Measured properties

[measured] CeCo3B2 (P6/mmm, 298 K): unit cell = c = 3.038 Å
[measured] Cu3AsS4 (enargite): unit cell = a = 7.413 Å, b = 6.44 Å, c = 6.158 Å
[measured] Co (hexagonal): unit cell = a = 2.507 Å, c = 4.069 Å
[measured] FeSe (P4/nmm, polycrystal, tetragonal P4/nmm, 70 K): unit cell = a = 3.76 Å, c = 5.482 Å
[measured] EuSbTe3 (R-3m, Bi2Te2S type): unit cell = a = 4.16 Å, c = 30.39 Å
[measured] Ti5O9 (triclinic, 298 K): unit cell = c = 8.872 Å
[measured] Rh2As (β, Co2P type (C23)): unit cell = a = 5.89 Å
[measured] Ni0.77Al0.18Fe0.05 (Pm-3m, L1_2, gamma' phase in as-cast two-phase alloy): unit cell = a = 3.58 Å
[measured] SmFe11TiN0.8 (I4/mmm, ThMn12 type): unit cell = a = 8.64 Å, c = 4.84 Å
[measured] CuInP2Se6 (trigonal): unit cell = a = 6.392 Å
[measured] FeAs (MnP type): unit cell = b = 3.373 Å
[measured] ZnTe (hexagonal high-temperature form, high-temperature form, above 430 C): unit cell = a = 4.31 Å, c = 7.09 Å
[measured] La1.9Sr0.1CuO4 (bulk): unit cell = a = 3.784 Å
[measured] SrPb0.95Sn2.05 (P63/mmc, powder, PuAl3 type, nominal composition, refined occupancy slightly Pb-richer): unit cell = a = 7.011 Å, c = 16.833 Å
[measured] Fe3C (θ): unit cell = a = 5.09 Å, b = 6.74 Å, c = 4.53 Å
[measured] GdMnO3 (orthorhombic): unit cell = b = 5.84 Å